The band gap is 0 eV for SnMo₆S₆Se₂ and 3.1 eV for Li₂SrSnS₄.